PdSb2 is a metal (E_g = 0 eV).

The band gap of GeSbBiTe4 is approximately 0.2 eV.